Measured properties

Measurements on Bi0.6La0.4FeO3 (powder, relative to sodium nitroprusside, for Fe, 298 K) yield an isomer shift of 0.59 mm/s.
Measurements on FeC0.076 (Fm-3m, austenite, vs alpha-Fe at room temperature; Fe with no near C neighbours (ordered-model fit), for Fe) yield an isomer shift of -0.1 mm/s.
Measurements on Eu2Mg17 (relative to EuF3/SmF3; second of two listed values, for Eu) yield an isomer shift of -11 mm/s.
By experiment, one obtains for K4Fe(CN)6 (centre shift relative to sodium nitroprusside at 295 K, for Fe) an isomer shift of 0.21 mm/s.
By experiment, one obtains for Sn(SO4)2 (against BaSnO3 at room temperature, sample at liquid nitrogen temperature, for Sn) an isomer shift of 0.06 mm/s.
By experiment, one obtains for CaTe (against ZnTe source, for Te, 77 K) an isomer shift of -0.2 mm/s.
By experiment, one obtains for Cu (dilute 57Co/57Fe impurity in host, against iron metal at room temperature, for Fe) an isomer shift of 0.23 mm/s.
Measurements on Au (dilute 57Co(57Fe) impurity in the bulk lattice; shift of K4Fe(CN)6 absorber relative to this source matrix, for Fe) yield an isomer shift of -0.69 mm/s.
Measurements on Cs3Pt(SnF3)5 (against BaSnO3 source, for Sn, 95 K) yield an isomer shift of 1.5 mm/s.
Measurements on CaFe3Si2O8(OH) (ilvaite, relative to iron metal; Fe(III) on A site, for Fe, 190 K) yield an isomer shift of 0.3 mm/s.
Measurements on Fe2O3 (powder, hematite, against alpha-Fe, for Fe, 295 K) yield an isomer shift of 0.36 mm/s.
Measurements on Fe0.727Al0.273 (DO3, mean, relative to alpha-Fe, ordered alloy, for Fe) yield an isomer shift of 0.14 mm/s.
By experiment, one obtains for Fe(NH3)6Cl2 (relative to Fe metal, minor doublet component, for Fe, 80 K) an isomer shift of 1.1 mm/s.
Measurements on MnTiO3 (I, relative to Fe metal; dilute Fe probe, for Fe, 4.2 K) yield an isomer shift of 1.2 mm/s.
Measurements on AmF3 (relative to PuO2-AmO2 standard, for Am) yield an isomer shift of 52 mm/s.
Measurements on Y2FeNbO7 (powder, distorted pyrochlore, relative to alpha-Fe; inner doublet, one of three Fe sites, for Fe, 298 K) yield an isomer shift of 0.37 mm/s.